Experimental results

- Ba (I, to phase II, midpoint of hysteresis): transition pressure (experimental) 5.5 GPa
- Ho (hR24-Pr type, to mC4-Ce type, 298 K): transition pressure (experimental) 102 GPa
- Ge (oC16-Si type, to hcp (hP2-Mg); lower stability limit of new phase, 298 K): transition pressure (experimental) 160 GPa
- BaH2 (Pnma, cotunnite, to hexagonal Ni2In structure): transition pressure (experimental) 2.5 GPa